Experimental results

Researchers measured TiC (298 K) and found that its formation enthalpy is -185 kJ/mol.

When CrO3 (orthorhombic, 298 K) is measured, the formation enthalpy is -579.9 kJ/mol.